[experimental] CaMg(CO3)2 (R-3, dolomite, at 75 cm wavelength (about 400 MHz), along c): static permittivity = 6.8
[experimental] La2O3 (approximate): static permittivity = 30
[experimental] AlN (film, 298 K): static permittivity = 8.7
[experimental] HoFeO3 (orthoferrite, at 597 GHz, along b, 300 K): static permittivity = 22.8
[experimental] Ba2Ti9O20 (ceramic, at microwave frequencies): static permittivity = 40
[experimental] Ba2.4Sr0.6MgTa2O9 (cubic): static permittivity = 25.9
[experimental] Sr5Nb4O15 (ceramic, microwave frequency): static permittivity = 40
[experimental] B (R-3m, β-rhombohedral, DC): static permittivity = 11.55
[experimental] Na0.49K0.49Ba0.02Nb0.98Sn0.0016Ti0.0184O3 (ceramic, 95.1% dense): static permittivity = 410
[experimental] ZnO (wurtzite): static permittivity = 8.5
[experimental] BaZr0.3Ti0.7O3 (film, perovskite, zero field, polycrystalline film on Pt/Ti/SiO2/Si): static permittivity = 485
[experimental] Al2O3 (rhombohedral, along a, 298 K): static permittivity = 9.34